Measured properties

Researchers measured Si (n-type, along [100], 298 K) and found that its Poisson's ratio is 0.275.